compound	magnetic order (experimental)
CeRu2Ga2B	ferromagnetic
FeV2O4 (spinel)	ferrimagnetic